- CaAl2SiO6 (Ca-Tschermak's pyroxene): density (experimental) 3.44 g/cm³
- Ag0.984Al0.016 (294 K): density (experimental) 10.37 g/cm³
- SiO2 (quartz, average of seven specimens): density (experimental) 2.6509 g/cm³
- KCuCl3 (P21/c, monoclinic): density (experimental) 2.86 g/cm³